Measured properties

Tl (300 K) was studied experimentally, and its elastic constant C44 equals 7.3 GPa.
CsBr (cubic, 298 K) was studied experimentally, and its elastic constant C44 equals 7.5 GPa.
As measured, LiCsSO4 (orthorhombic, 298 K) is found to have an elastic constant C44 of 11 GPa.
SbSI (paraelectric phase I, listed as constant-D stiffness, paraelectric phase, 295 K) was studied experimentally, and its elastic constant C44 equals 22 GPa.
W (bcc) was studied experimentally, and its elastic constant C44 equals 163 GPa.
As measured, MgAl2O4 (spinel, 293 K) is found to have an elastic constant C44 of 155 GPa.
As measured, Nb (bcc) is found to have an elastic constant C44 of 28 GPa.
As measured, RbCl (Fm-3m, NaCl type, 298 K) is found to have an elastic constant C44 of 4.8 GPa.
SiO2 (quartz, adiabatic) was studied experimentally, and its elastic constant C44 equals 59 GPa.
As measured, CsCl (Pm-3m, CsCl structure, adiabatic, 298 K) is found to have an elastic constant C44 of 8.2 GPa.
As measured, K (extrapolated to 0 K, 0 K) is found to have an elastic constant C44 of 2.9 GPa.
As measured, NH3SO3 (orthorhombic, 293 K) is found to have an elastic constant C44 of 16 GPa.